Laboratory data

compound	heat capacity (measured) [J/(mol K)]
Ta (commercial purity, 298 K)	25.2
SiO2 (amorphous)	42.9
Zn (mean over 0 to 100 C, 273 to 373 K)	26
Hf (293 K)	24.6
Ag (fcc)	25.75
Ru (P63/mmc, hcp, 298 K)	24.1
BP (cubic)	29.6
Fe7Se8 (298.72 K)	442.3